Values from experiment

ThCl4 | lab-measured | melting point 768 °C
PbO | lab-measured | melting point 900 °C
Na | lab-measured | melting point 97 °C
Ti3P (P42/n, Ti3P type, incongruent (peritectic)) | lab-measured | melting point 1760 °C
Ag0.9Pd0.1 (solidus) | lab-measured | melting point 1000 °C
CdBr2 | lab-measured | melting point 583 °C
FeB (Pnma, FeB type) | lab-measured | melting point 1650 °C
TlSr2Br5 | lab-measured | melting point 560 °C
Rb3CrCl6 | lab-measured | melting point 834 °C
CdLa2Se4 (I-43d, Th3P4 type, congruent) | lab-measured | melting point 1440 °C
HfC (fcc) | lab-measured | melting point 3900 °C
GeH4 | lab-measured | melting point -165 °C
CaBr2 (orthorhombic, slight decomposition) | lab-measured | melting point 730 °C
Ni (>99% pure) | lab-measured | melting point 1450 °C
KThCl5 | lab-measured | melting point 428 °C
SnS (orthorhombic) | lab-measured | melting point 881 °C